Laboratory data

formula	size of the conduction band offset (lab-measured) [eV]
InAs (with GaSb)	0.92
Lu2O3 (film, with Si)	2.1
GaAs (with LaAlO3)	1.4
Ta2O5 (film, with SiO2)	3.1
MgO (film, plasma-enhanced MBE film, with GaN, MgO's edge is higher)	3.3
Al0.27Ga0.73As (with GaAs)	0.211
(Al0.65Ga0.35)2O3 (β, ALD Al2O3, type I, with Al2O3, Al2O3's edge is higher)	0.67
GaAs (with Ge, GaAs's edge is higher)	0.27
ZnO (film, sputtered ZnO, with GaN, GaN's edge is higher)	0.6
InP (with In0.53Ga0.47As, InP's edge is higher)	0.26
Ge (n-Ge on p-Si heterojunction, with Si, 298 K)	0.23
Ga2O3 (gamma-Al2O3 by PLD, with Al2O3, Al2O3's edge is higher)	1.9
Al2O3 (film, sputtered Al2O3, type II, with Ga2O3, Al2O3's edge is higher)	3.16
Si3N4 (amorphous, film, approximate, polycrystalline Si gate, with Si, Si3N4's edge is higher)	2.1
InP ((110) face, amorphous Ge overlayer, with Ge)	0.04
Ga0.5In0.5P (lattice-matched, with GaAs, Ga0.5In0.5P's edge is higher)	0.03